Reported measurements

W (chemisorption, for N2) by measurement -> heat of adsorption 354 kJ/mol
Al2O3 (physisorption, for Kr) by measurement -> heat of adsorption 15 kJ/mol
Ni ((110) face, fcc, initial or plateau value at low coverage, for H2) by measurement -> heat of adsorption 90 kJ/mol
SiO2 (second-law, tracer amounts, for TaCl5) by measurement -> heat of adsorption 66 kJ/mol
Ni ((100) face, desorption energy at coverage 0.05, for Xe) by measurement -> heat of adsorption 25 kJ/mol
Fe2O3 (film, (0001) face, α, desorption energy, main chemisorbed ethylbenzene species, for C8H10) by measurement -> heat of adsorption 64 kJ/mol
Ru (polycrystal, low coverage, approximate value, for H2, 298 K) by measurement -> heat of adsorption 118 kJ/mol
Ta (polycrystal, zero coverage limit, for O2, 298 K) by measurement -> heat of adsorption 890 kJ/mol